composition, source, linear thermal expansion coefficient [10⁻⁶/K]
"K (Im-3m, A2 (bcc), 273 to 323 K)", measured, 84
"LiIO3 (along c, 100 K)", measured, 25
"LaCoO3 (perovskite, average value, approximate)", measured, 20
"NdBa0.5Sr0.5Co2O5 (P4/mmm, ceramic, tetragonal layered double perovskite, oxygen content 5+delta; includes oxygen loss on heating, 873 to 1173 K)", measured, 30.01
"ScBO3 (R-3c, calcite type, in the basal plane, 298 K)", measured, 1.24
"Ti (alpha, 293 to 573 K)", measured, 8.2
Sn (273 to 373 K), measured, 22.96
UN, measured, 9.3
"HgCl (along a, 300 K)", measured, 47
"Sn (Fd-3m, gray tin (α), 140 to 298 K)", measured, 4.8
W (273 to 1023 K), measured, 4.58
"Zn (polycrystal, hexagonal, 298 K)", measured, 29.2
"NbC (Fm-3m, B1, mean coefficient)", measured, 7.8
"MgO (ceramic, typical value, 293 to 1273 K)", measured, 13.8
"Cr3C2 (ceramic, orthorhombic)", measured, 9.8
Ta (273 to 673 K), measured, 7
"BeO (ceramic, α, 99.5% BeO, 2.90 g/cm3, 298 to 1473 K)", measured, 9.4
WC (298 to 1673 K), measured, 5.1
Mo, measured, 4.5
"W (SRM 737, 293 K)", measured, 4.42
Y3Al5O12, measured, 8.2
"Cu (commercial purity, typical)", measured, 16.7
Zn (273 to 373 K), measured, 26.2
MgF2 (298 to 923 K), measured, 13.13